- InAs (Zn and Se together, Zn/Se = 1:1, for Zn+Se, 973 K): solid solubility (lab-measured) 5.4e+20 per cm³
- Si (total Fe content, quenched samples, for Fe, 1273 K): solid solubility (lab-measured) 4.6e+14 per cm³
- GaAs (for Cu, 1273 K): solid solubility (lab-measured) 2.8e+18 per cm³
- Si (some tabulated values extrapolated from lower temperatures, for Sn, 1473 K): solid solubility (lab-measured) 6e+19 per cm³
- SiC (P63mc, 6H, at above 2500 C, for Be): solid solubility (lab-measured) 8e+20 per cm³
- Si (doped with 8e13 cm-3 P, for Mn, 973 K): solid solubility (lab-measured) 3e+12 per cm³
- Si (for B, 1123 K): solid solubility (lab-measured) 4.9e+19 per cm³
- Ge (maximum, for As, 1073 K): solid solubility (lab-measured) 8.7e+19 per cm³